Reported measurements

CdTe (donor, Cd site, for Al) | experimental | defect level below the conduction band 14.04 meV
TiO2 (P42/mnm, polycrystal, rutile, shallow donor, for O vacancy) | experimental | defect level below the conduction band 190 meV
SiC (4H, donor, cubic C site, for N) | experimental | defect level below the conduction band 125.5 meV
SiC (P63mc, 6H, donor, one of three levels, for P) | experimental | defect level below the conduction band 73.5 meV
Si (donor, neutral pair, for S pair) | experimental | defect level below the conduction band 187.7 meV
Si (donor, substitutional, ground state, for As) | experimental | defect level below the conduction band 53.7 meV
Si (double donor, second donor level (+/++), optical ionization, for S) | experimental | defect level below the conduction band 613 meV
Al0.81Ga0.19N (donor, activation energy, for Si) | experimental | defect level below the conduction band 30 meV
SiC (6H, donor, approximate, for N) | experimental | defect level below the conduction band 85 meV
GaP (donor, P site, for Te) | experimental | defect level below the conduction band 92.6 meV
ZnO (donor, Zn site, approximate, for In) | experimental | defect level below the conduction band 63 meV
CdS (donor, for Br) | experimental | defect level below the conduction band 32.5 meV
Si (donor, second S-related level (S'), optical ionisation energy, for S) | experimental | defect level below the conduction band 109 meV
Si (double donor, singly charged centre S+, substitutional, ground state, for S) | experimental | defect level below the conduction band 613.6 meV
SiC (P63mc, 4H, donor, hexagonal site, for N) | experimental | defect level below the conduction band 42 meV
Ge (donor, ground state 1s(A1), for Sb) | experimental | defect level below the conduction band 10.32 meV
ZnSe (shallow donor, Se site, 1s ground state, for Cl) | experimental | defect level below the conduction band 26.9 meV
GaP (donor, Ga site, for Ge) | experimental | defect level below the conduction band 204 meV
GaAs0.1P0.9 (film, deep donor, optical threshold, approximate, tentative assignment, N-doped, Zn-implanted stressed diode, for P antisite on Ga site) | experimental | defect level below the conduction band 760 meV
GaAs (donor, on Ga site, for C) | experimental | defect level below the conduction band 5.9 meV
SiC (3C, donor, for N) | experimental | defect level below the conduction band 54.2 meV
Si (double donor, S+ state (one electron bound), for S) | experimental | defect level below the conduction band 613.6 meV
GaN (donor, N site, residual impurity, freestanding GaN substrate, for O) | experimental | defect level below the conduction band 33.2 meV
Si (double donor, singly ionized (+/2+), ground state 1s(A1), isolated tetrahedral site, for Te) | experimental | defect level below the conduction band 410.8 meV